{"formula": "NiH", "source": "experimental", "formation enthalpy [kJ/mol]": -4.4}
{"formula": "Fe2Si2O6 (clinoferrosilite, 298 K)", "source": "experimental", "formation enthalpy [kJ/mol]": -2387.2}
{"formula": "NiS (millerite, 298.15 K)", "source": "experimental", "formation enthalpy [kJ/mol]": -82}
{"formula": "SnI4", "source": "experimental", "formation enthalpy [kJ/mol]": -215.3}
{"formula": "LiBH4 (298 K)", "source": "experimental", "formation enthalpy [kJ/mol]": -184.7}
{"formula": "TeO2 (298 K)", "source": "experimental", "formation enthalpy [kJ/mol]": -321}
{"formula": "AlOOH (boehmite, 298.15 K)", "source": "experimental", "formation enthalpy [kJ/mol]": -993.05}
{"formula": "HfCl4 (298 K)", "source": "experimental", "formation enthalpy [kJ/mol]": -991.9}
{"formula": "(Mg(OH)2)5MgCl2(H2O)8 (298 K)", "source": "experimental", "formation enthalpy [kJ/mol]": -7727}
{"formula": "Re3Si", "source": "experimental", "formation enthalpy [kJ/mol]": -52.72}
{"formula": "HgSe (α, second-law evaluation, 298.15 K)", "source": "experimental", "formation enthalpy [kJ/mol]": -62.9}
{"formula": "GaSe (298 K)", "source": "experimental", "formation enthalpy [kJ/mol]": -146.4}
{"formula": "FeF3", "source": "experimental", "formation enthalpy [kJ/mol]": -1020}
{"formula": "CrF4 (298 K)", "source": "experimental", "formation enthalpy [kJ/mol]": -1247}
{"formula": "SbCl3 (298 K)", "source": "experimental", "formation enthalpy [kJ/mol]": -381.75}
{"formula": "CsBrO3 (298 K)", "source": "experimental", "formation enthalpy [kJ/mol]": -374}
{"formula": "Ni3S2 (298 K)", "source": "experimental", "formation enthalpy [kJ/mol]": -216.31}
{"formula": "Rb2S (298 K)", "source": "experimental", "formation enthalpy [kJ/mol]": -365}
{"formula": "Na2SiO3(H2O)9 (Ibca, orthorhombic, 298 K)", "source": "experimental", "formation enthalpy [kJ/mol]": -4194}
{"formula": "BeCl2 (298 K)", "source": "experimental", "formation enthalpy [kJ/mol]": -493.85}
{"formula": "AuCl3 (monoclinic, 298.15 K)", "source": "experimental", "formation enthalpy [kJ/mol]": -118}
{"formula": "PbI2 (298 K)", "source": "experimental", "formation enthalpy [kJ/mol]": -175.5}
{"formula": "TiC", "source": "experimental", "formation enthalpy [kJ/mol]": -180}
{"formula": "Sb2S3 (amorphous, orange, 298 K)", "source": "experimental", "formation enthalpy [kJ/mol]": -147.3}
{"formula": "BaCl2(H2O)2 (monoclinic)", "source": "experimental", "formation enthalpy [kJ/mol]": -1446}
{"formula": "UO2(NO3)2(H2O)6 (298.15 K)", "source": "experimental", "formation enthalpy [kJ/mol]": -3167.5}
{"formula": "Fe3C (α-cementite, 298 K)", "source": "experimental", "formation enthalpy [kJ/mol]": 25.1}
{"formula": "MgSO3(H2O)6 (hexagonal, 298 K)", "source": "experimental", "formation enthalpy [kJ/mol]": -2817.5}
{"formula": "ZnSe (α, second-law evaluation of vapour pressure, 298.15 K)", "source": "experimental", "formation enthalpy [kJ/mol]": -183.4}
{"formula": "MnCO3 (rhodochrosite, 298.15 K)", "source": "experimental", "formation enthalpy [kJ/mol]": -892.9}
{"formula": "BeCl2 (298 K)", "source": "experimental", "formation enthalpy [kJ/mol]": -498.1}
{"formula": "ZnS (298 K)", "source": "experimental", "formation enthalpy [kJ/mol]": -201}